Laboratory data

As measured, IrF3 (R-3c, VF3 type) is found to have a unit cell of a = 4.94 Å, c = 13.82 Å.
Nd2Rh3Ge5 (U2Co3Si5 type) was studied experimentally, and its unit cell equals a = 10.04 Å, b = 12.08 Å, c = 5.93 Å.
As measured, Ca(Gd0.5Ta0.5)O3 (monoclinic) is found to have a unit cell of a = 4.03 Å, b = 4.04 Å.
Co3O4 (Fd-3m, spinel) was studied experimentally, and its unit cell equals a = 8.07 Å.
As measured, CaKP3O9 (P-6c2, benitoite type) is found to have a unit cell of a = 6.79 Å, c = 10.34 Å.
As measured, InP (zincblende, 300 K) is found to have a unit cell of a = 5.87 Å.
As measured, ZrNCl0.7 (β, approximate, surface lattice spacing on cleaved ab-plane, 4.9 K) is found to have a unit cell of a = 3.6 Å.
As measured, CeFe4Sb12 (Im-3, polycrystal, 5.5e+21 carriers per cm³, filled skutterudite, 298 K) is found to have a unit cell of a = 9.15 Å.
As measured, Tl2Ba2Ca2Cu3O10 (Tl-2223) is found to have a unit cell of c = 35.74 Å.
As measured, NiAsS (gersdorffite, As:S approximately 1:1) is found to have a unit cell of a = 5.65 Å.
LaCd11 (Pm-3m, BaHg11 type) was studied experimentally, and its unit cell equals a = 9.34 Å.
NpP (Fm-3m, NaCl type) was studied experimentally, and its unit cell equals a = 5.61 Å.
As measured, C27MoCl5 (stage 3 graphite intercalation compound, c-axis identity period (layer repeat)) is found to have a unit cell of c = 16.02 Å.
As measured, K14Fe4O13 (Na14Al4O13 type) is found to have a unit cell of a = 6.78 Å, b = 29.56 Å, c = 6.72 Å.
As measured, EuErCuS3 (Eu2CuS3 type) is found to have a unit cell of a = 10.1 Å, b = 3.91 Å, c = 12.85 Å.
Bi1.5Gd0.5O3 (Fm-3m, cubic, 292 K) was studied experimentally, and its unit cell equals a = 5.52 Å.
Ti0.73Ir0.27 (Pm-3n, A15) was studied experimentally, and its unit cell equals a = 5 Å.
AgIO3 (orthorhombic) was studied experimentally, and its unit cell equals a = 7.26 Å, b = 15.17 Å, c = 5.79 Å.
GdBrH0.93 (R-3m) was studied experimentally, and its unit cell equals c = 29.04 Å.
As measured, MnS2 (Pa-3, pyrite) is found to have a unit cell of a = 6.09 Å.
As measured, Al2V10O28(H2O)22 (powder) is found to have a unit cell of a = 10.62 Å, b = 18.3 Å, c = 21.56 Å.
As measured, Cd(OH)2 is found to have a unit cell of a = 3.48 Å, c = 4.67 Å.
As measured, BN (P63/mmc, h-BN, prepared from amorphous BN in N2, 297 K) is found to have a unit cell of a = 2.51 Å.
LiAlSi2O6(H2O) (bikitaite) was studied experimentally, and its unit cell equals b = 4.96 Å.